Measured properties

Task: give the experimental result for AgInGeSe4 (incongruent).
Answer: melting point 617 °C

Q: What melting point has been measured for TeBr4 (approximate value)?
A: 380 °C.

Q: What melting point has been measured for SmI3?
A: 820 °C.

Q: What melting point has been measured for BeAl2O4 (Pnma, chrysoberyl)?
A: 1870 °C.

Task: give the experimental result for WC (approximate).
Answer: melting point 2700 °C

Q: What melting point has been measured for KBi6.33S10 (cosalite type)?
A: 710 °C.

Task: give the experimental result for Pr2O3.
Answer: melting point 2210 °C

Task: give the experimental result for Cu8Te3S.
Answer: melting point 930 °C

Task: give the experimental result for CoO (fcc).
Answer: melting point 1800 °C

Q: What melting point has been measured for ZnTe (congruent melting point)?
A: 1300 °C.

Q: What melting point has been measured for LiBF4?
A: 293 °C.

Q: What melting point has been measured for GeS (orthorhombic)?
A: 658 °C.

Task: give the experimental result for Cr2O3 (approximate, begins to dissociate below melting).
Answer: melting point 2280 °C

Q: What melting point has been measured for Cu2CdSn3S8 (tetragonal, incongruent)?
A: 818 °C.

Task: give the experimental result for SbI3 (trigonal).
Answer: melting point 170 °C

Task: give the experimental result for LiSrH3.
Answer: melting point 745 °C

Q: What melting point has been measured for Na2S2O3(H2O)5 (semi-congruent, to a lower hydrate)?
A: 48 °C.

Task: give the experimental result for PbO.
Answer: melting point 885 °C

Task: give the experimental result for O2 (solid).
Answer: melting point -219 °C

Q: What melting point has been measured for RbF?
A: 790 °C.

Task: give the experimental result for CsCr(SO4)2(H2O)12 (Pa-3, alum).
Answer: melting point 116 °C

Task: give the experimental result for NbCl5.
Answer: melting point 208 °C

Task: give the experimental result for Ba6Ti17O40.
Answer: melting point 1340 °C

Task: give the experimental result for GeSb2Te4.
Answer: melting point 614 °C

Task: give the experimental result for Pt(NH3)2Cl4 (cis isomer).
Answer: melting point 240 °C

Task: give the experimental result for ReF6.
Answer: melting point 19 °C

Q: What melting point has been measured for UPb?
A: 1280 °C.

Task: give the experimental result for CdI2 (α).
Answer: melting point 388 °C

Task: give the experimental result for MnCl2(H2O)4 (monoclinic).
Answer: melting point 58 °C

Task: give the experimental result for CaCl2(H2O) (incongruent).
Answer: melting point 187 °C

Task: give the experimental result for NH4Al(SO4)2(H2O)12.
Answer: melting point 94 °C

Task: give the experimental result for TaBr5.
Answer: melting point 280 °C